Measured properties

formula, source, work function [eV]
Hf (1000 to 1700 K), lab-measured, 3.85
"Pr0.12La0.88B6 (effective work function, activated at 1923 K; bulk composition, surface La-enriched, 1873 K)", lab-measured, 2.89